Experimental results

Experiment gives NpOs2 (237Np, against NpAl2, for Np, 4.2 K) an isomer shift of -15 mm/s.
Experiment gives Ba0.2La0.8CoO3 (relative to Fe metal; low-energy line, low-spin trivalent and tetravalent sites, for Fe, 721 K) an isomer shift of -0.06 mm/s.
Experiments find that Sb (polycrystal, relative to BaSnO3 source at 100 K, for Sb, 100 K) has an isomer shift of -11.4 mm/s.
Experiments find that NaI (129I, relative to ZnTe source, for I, 80 K) has an isomer shift of -0.46 mm/s.